Laboratory data

composition & method & magnetic anisotropy constant [MJ/m³] \\
\hline
Fe3O4 (magnetite, K1' at zero stress, includes magnetoelastic part) & experiment & -0.0135 \\
Fe3O4 (Fd-3m, inverse spinel, K1, 298 K) & experiment & -0.0135 \\
CoFe2O4 (spinel, K1, 298 K) & experiment & 0.2 \\
Fe0.6Ni0.4 (P4/mmm, film, L1_0, uniaxial Ku, partially ordered) & experiment & 0.93 \\
BaMnZnFe16O27 (W-type hexaferrite, 300 K) & experiment & 0.19 \\
YCo5 (hexagonal, K1, 298 K) & experiment & 5.7 \\
PtCo (P4/mmm, ordered CuAu type, ordered phase, easy axis c, approximate value) & experiment & 5 \\
Mg0.75Mn0.53Fe1.71O3.96 (Fd-3m, spinel, K1, 88 K) & experiment & -0.026 \\